Experimental results

SiB4 (R-3m, boron-carbide type, 300 K) was studied experimentally, and its density equals 2.4 g/cm³. Fe3Al2(SiO4)3 (almandine garnet, natural mineral, given as specific gravity) was studied experimentally, and its density equals 4.2 g/cm³.